Experiments find that XeAsF7 (average in AsF6- of XeF+ salt, for As-F) has a bond length of 1.68 Å.
Experiments find that BaWO4 (I41/a, scheelite, four shorter of eight Ba-O bonds, for Ba-O) has a bond length of 2.738 Å.
Experiment gives Sc2Cl2C (P-3m1, 1T, for Sc-C) a bond length of 2.308 Å.
Experiments find that Be(PO3)2 (C2221, III, mean over 4-coordinate Be site, for Be-O) has a bond length of 1.59 Å.